iron sesquioxide
Band gap: 2.2 eV

copper(I) ferrite (CuFeO2)
Band gap: 1.5 eV

FeBe2
Band gap: 0 eV

iron diarsenide
Band gap: 0.2 eV